When Mn7(AsO4)2(OH)8 (P21/c, at 589 nm, allactite, least principal value) is measured, the refractive index is 1.8.